Ag (through the crystal, not grain boundary, for Ag) by measurement -> activation energy of diffusion 1.9514 eV
Se (amorphous, for Se) by measurement -> activation energy of diffusion 0.14 eV
CaAl2Si2O8 (anorthite, exchange with O2 at 0.1 MPa, for O, 1124 to 1571 K) by measurement -> activation energy of diffusion 2.4459 eV
GaAs (low Si concentration, SiO2 cap, for Si) by measurement -> activation energy of diffusion 6.85 eV